Values from experiment

| composition | transition pressure [kbar], experimental |
|---|---|
| Si (to metallic phase) | 125 |
| RbCl (Fm-3m, B1 (NaCl type), to B2 (CsCl type), 296 K) | 4.9 |
| SmS (Fm-3m, NaCl type, semiconductor to metal, to collapsed NaCl structure) | 6.5 |
| C (graphite, to diamond, listed transformation conditions, 3773 K) | 160 |
| NaCl (Fm-3m, rock salt, to CsCl structure, 298 K) | 290 |
| CeAl2 (approximate, electronic transition with about 4% volume collapse) | 70 |
| Ag2HgI4 (second transition under pressure, from a high-pressure phase) | 7.5 |
| Mg2SiO4 (forsterite, to β phase (modified spinel, orthorhombic), approximate, 1273 K) | 125 |